Reported measurements

Researchers measured Bi (heat of sublimation) and found that its cohesive energy is 49.5 kcal/mol.
Researchers measured Po (heat of atomization at 298 K, 298 K) and found that its cohesive energy is 34.5 kcal/mol.
Researchers measured In (heat of sublimation, approximate) and found that its cohesive energy is 52 kcal/mol.
When Si (Fd-3m, diamond, heat of atomization at 25 C, 298 K) is measured, the cohesive energy is 105 kcal/mol.
When Pd (sublimation enthalpy at room temperature, 298 K) is measured, the cohesive energy is 92 kcal/mol.
Researchers measured GaP and found that its cohesive energy is 163 kcal/mol.
When P (white, enthalpy of atomisation at 0 K, 0 K) is measured, the cohesive energy is 74.97 kcal/mol.
When CaF2 is measured, the cohesive energy is 372.6 kcal/mol.
Researchers measured Rh (enthalpy of formation of gaseous atoms at 298 K, 298 K) and found that its cohesive energy is 133 kcal/mol.
When Sb (enthalpy of formation of gaseous atoms) is measured, the cohesive energy is 62 kcal/mol.
When Rb (enthalpy of formation of gaseous atoms, 298 K) is measured, the cohesive energy is 19.6 kcal/mol.
When Rb (heat of atomisation from standard state) is measured, the cohesive energy is 18.9 kcal/mol.